Measured properties

In the laboratory, Ba (enthalpy of atomization at 25 C, 298 K) shows a cohesive energy of 178 kJ/mol.